BiVO4 (at 671 nm, pucherite, orthorhombic, lithium line, least principal value) was studied experimentally, and its refractive index equals 2.41.

As measured, CaS4O6 (at 589 nm, greatest principal value) is found to have a refractive index of 1.675.

As measured, MgF2 (at 150 nm, in the basal plane) is found to have a refractive index of 1.48.

As measured, Sb2O5 (film, at 550 nm, dip-coated film) is found to have a refractive index of 1.9.

LiAlSi4O10 (at 589 nm, petalite, colourless gem stone, greatest principal value) was studied experimentally, and its refractive index equals 1.5199.

As measured, MoO3 (at 589 nm, least principal value) is found to have a refractive index of 2.25.

LiNbO3 (at 632.82 nm, congruently melting composition, in the basal plane, 293 K) was studied experimentally, and its refractive index equals 2.2865.

As measured, NH4HCO3 (at 589 nm, orthorhombic, least principal value) is found to have a refractive index of 1.4227.

GaAs (at 5000 nm) was studied experimentally, and its refractive index equals 3.3.

As measured, Al6Si2O13 (at 589 nm, mullite, average for natural mineral, middle principal value) is found to have a refractive index of 1.652.

As measured, Al2O3 (R-3c, at 667.8 nm, ruby, ruby, 0.05 wt% Cr, along c, 295 K) is found to have a refractive index of 1.7564.

As measured, GaAs (long-wavelength electronic limit) is found to have a refractive index of 3.3.

As measured, BaAl2Si3O10(H2O)4 (at 589 nm, eddingtonite, middle principal value) is found to have a refractive index of 1.553.

As measured, K2Co(SO4)2(H2O)6 (at 589 nm, monoclinic, middle principal value) is found to have a refractive index of 1.4865.

As measured, AgBr (at 781 nm) is found to have a refractive index of 2.205.

As measured, Ge (at 12000 nm, 298 K) is found to have a refractive index of 4.0019.